Laboratory data

When Dy (base-plane, moments along a) is measured, the magnetic order is ferromagnetic.

When NiCrFeO4 (spinel) is measured, the magnetic order is ferrimagnetic.

Researchers measured ErP (NaCl type) and found that its magnetic order is antiferromagnetic.

When CuCr2Se3Br (spinel) is measured, the magnetic order is ferromagnetic.